Measured properties

formula & method & elastic constant C12 [GPa] \\
\hline
TeO2 (paratellurite) & experiment & 51 \\